Values from experiment

compound, source, thermal conductivity [W/(m K)]
W (1873 K), lab-measured, 105
"HfC (ceramic, 2873 K)", lab-measured, 37